formula & method & band gap [eV] \\
\hline
CdSe (hexagonal (α), direct) & experiment & 1.7 \\
ZnTe & experiment & 2.38 \\
AlAs (F-43m, zincblende, indirect, 300 K) & experiment & 2.17 \\
AlN (P63mc, wurtzite, direct, cryogenic temperature) & experiment & 6.19 \\
KCl (ambient conditions) & experiment & 8.69 \\
SrTiO3 (tausonite) & experiment & 3.4 \\
GaAs (direct, optical absorption line shape, 21 K) & experiment & 1.52 \\
CdS (film, direct, Cu-doped p-type) & experiment & 2.37 \\
BiTeBr (CdI2 type, approximate value) & experiment & 0.6 \\
KTa0.77Nb0.23O3 & experiment & 3.2 \\
In2Te3 (lightly doped, 300 K) & experiment & 1.0 \\
SiC (hexagonal, 0 K) & experiment & 3.0 \\
GaAs (low-temperature grown) & experiment & 1.43 \\
ZnSnAs2 (sphalerite (H.T.), approximate, 298 K) & experiment & 0.7 \\
FeSb2Te (skutterudite) & experiment & 0.27 \\
NbCl5 & experiment & 2.7 \\
Si (indirect, optical absorption, 291 K) & experiment & 1.11 \\
Si (diamond cubic, 300 K) & experiment & 1.1 \\
InAs (zero-temperature gap Eg0) & experiment & 0.43 \\
In0.49Ga0.51P (film, lattice-matched to GaAs) & experiment & 1.9 \\
GaAs (low temperature) & experiment & 1.5 \\
CuBr (298 K) & experiment & 2.94 \\
KP15 (photoluminescence) & experiment & 1.8 \\
HfO2 (film, MBE film on Ge) & experiment & 5.6 \\
CdSnAs2 (direct, 298 K) & experiment & 0.26 \\
InN (approximate) & experiment & 0.7 \\
Bi0.5Na0.5TiO3 (perovskite) & experiment & 3.0 \\
SbSI (powder, indirect forbidden, powdered single crystals, diffuse reflectance) & experiment & 1.79 \\
InSb (purest samples) & experiment & 0.17 \\
SiC (6H, indirect) & experiment & 2.93 \\
ZnGa2Se4 (approximate value, 298 K) & experiment & 2.2 \\
CdTe (low temperature) & experiment & 1.61 \\